Experimental results

compound, source, unit cell
Pr3NiGe2 (La3NiGe2 type), experimental, "a = 11.81 Å, b = 4.29 Å, c = 11.61 Å"